When ZnGa2S4 (I-42m, powder, tetragonal) is measured, the unit cell is a = 5.297 Å.
When Ge9Sb2Te12 (trigonal) is measured, the unit cell is a = 4.188 Å, c = 125.19 Å.
When SiC (27R, hexagonal axes) is measured, the unit cell is a = 3.079 Å, c = 67.996 Å.
Researchers measured Co0.2Mg1.8TiO4 (Fd-3m, spinel) and found that its unit cell is a = 8.448 Å.